Reported measurements

Sb (at normal temperature, along a) | measured | resistivity 42.6 μΩ cm
Cu0.706Zn0.294 (70 wt% Cu, 400 K) | measured | resistivity 7.19 μΩ cm